Laboratory data

formula	Vickers hardness (lab-measured) [kgf/mm²]
Pt0.826Rh0.174 (annealed)	75
Si3N4 (ceramic, hot-pressed, 0.5 kg load)	1690
Co (99.9% Co, 1173 K)	22
Er (hcp, 10 kg load)	42
CrB2 (hexagonal)	2100
Ni79.5Mo2.5Fe18.0	130
Al2O3 (ceramic, pressureless sintered)	1600
Cu (polycrystal, annealed bulk)	40
Ta (annealed, gas-free)	50
RhNiAs (P4/nmm, zaccariniite, Cu2Sb type, 5 g load)	218
BN (cubic)	6000
ZrBe13	1650
FeS (troilite)	250
Ni (film, electroplated underplate, 1 N load, metallographic section)	230
WC (hexagonal)	2300
Ag (fcc, annealed)	25
Al	38
TiB2 (P6/mmm, C32)	4000
Pd (polycrystal, wrought and annealed, 99.9% pure)	40
Pt0.899Ir0.101 (polycrystal, annealed, typical value, composition converted from wt%)	110
SiC (ceramic, 2 kgf load, sintered with B/C aid, density 3.14 g/cm3)	2644
CuCoFeNiTi0.2 (fcc)	223.3
Ag2Se (naumannite, natural mineral, mean)	148
Al6Si2O13 (ceramic, mullite)	1100
Al2O3 (ceramic, high-purity bioceramic, >99.5% Al2O3, grain size 3-6 um)	2300
Tb (polycrystal, approximate, evaluated value, 298 K)	60
Nb2C (Fe2N type)	2123
Cu3AsS4 (enargite, perpendicular to cleavage)	160
Fe (natural mineral iron)	160
Co75Si15B10 (amorphous, approximate value)	1000
Pr (P63/mmc, α, double close-packed hexagonal)	37
TiB2 (ceramic, indicative value)	2700